Values from experiment

- Ni75.9Al24.1 (Pm-3m, L1_2, for Ti): activation energy of diffusion (experimental) 425 kJ/mol
- Mg (P63/mmc, hcp, self-diffusion, for Mg, along c): activation energy of diffusion (experimental) 135 kJ/mol
- CdS (for Ag, 723 to 873 K): activation energy of diffusion (experimental) 61 kJ/mol
- Pu (C2/m, β, for Pu, 409 to 454 K): activation energy of diffusion (experimental) 108 kJ/mol
- Cu0.528Zn0.472 (polycrystal, β, disordered, for Co, 743 to 973 K): activation energy of diffusion (experimental) 113 kJ/mol
- Mg (for Mg, in the basal plane, 773 to 903 K): activation energy of diffusion (experimental) 138 kJ/mol
- U (Im-3m, γ (bcc), for C): activation energy of diffusion (experimental) 123 kJ/mol
- Mo0.1Ti0.9 (polycrystal, for U, 1173 to 1673 K): activation energy of diffusion (experimental) 237 kJ/mol
- Nb3Al (interdiffusion, for Al, 1427 to 1773 K): activation energy of diffusion (experimental) 366 kJ/mol
- Pb (for Zn, 455 to 572 K): activation energy of diffusion (experimental) 47 kJ/mol
- Ta (Im-3m, bcc, for H): activation energy of diffusion (experimental) 14 kJ/mol
- Ti (α, dilute, for N): activation energy of diffusion (experimental) 190 kJ/mol
- KBr (dilute limit, for Tl, 623 to 783 K): activation energy of diffusion (experimental) 194 kJ/mol
- SiO2 (β quartz, tritium tracer from THO, 2.19E-5 OH/SiO2, for H, along c, 993 to 1123 K): activation energy of diffusion (experimental) 94 kJ/mol
- U (γ, chemical diffusion, for Si, 1123 to 1323 K): activation energy of diffusion (experimental) 189 kJ/mol
- Cu (for Ge, 1113 to 1323 K): activation energy of diffusion (experimental) 186 kJ/mol
- Ni (chemical diffusion, 0 to <1 at% Si, for Si, 1373 to 1473 K): activation energy of diffusion (experimental) 258 kJ/mol
- AuCu3 (polycrystal, for Co, 923 to 1173 K): activation energy of diffusion (experimental) 193 kJ/mol
- ErPO4 (I41/amd, zircon structure, 3He, synthetic, for He): activation energy of diffusion (experimental) 121 kJ/mol
- Al0.833Zn0.167 (for Zn, 633 to 798 K): activation energy of diffusion (experimental) 105 kJ/mol
- Cu (fcc, for Fe): activation energy of diffusion (experimental) 217 kJ/mol
- NaCl (intrinsic, above 820 K, for Na): activation energy of diffusion (experimental) 173 kJ/mol
- MgO (for O): activation energy of diffusion (experimental) 344 kJ/mol
- Ti (polycrystal, for Nb, 1223 to 1784 K): activation energy of diffusion (experimental) 130 kJ/mol
- Fe (Fm-3m, austenite, for C, 1000 to 1667 K): activation energy of diffusion (experimental) 138 kJ/mol
- Fe3Al (Fm-3m, D0_3, approximate composition, for Fe): activation energy of diffusion (experimental) 278 kJ/mol
- SiO2 (amorphous, vitreous silica, molecular diffusion, D = D0 T exp(-Q/RT), for N2): activation energy of diffusion (experimental) 110 kJ/mol
- Al (for Zn, 678 to 927 K): activation energy of diffusion (experimental) 130 kJ/mol
- PbTe (2e+18 carriers per cm³, p-type, for Sb, 803 to 1073 K): activation energy of diffusion (experimental) 148 kJ/mol
- Cu (Fm-3m, fcc, for Cu): activation energy of diffusion (experimental) 200 kJ/mol
- Ag0.83Au0.17 (for Au, 903 to 1283 K): activation energy of diffusion (experimental) 198 kJ/mol
- Mo0.18Ni0.82 (polycrystal, for Ni, 1223 to 1623 K): activation energy of diffusion (experimental) 219 kJ/mol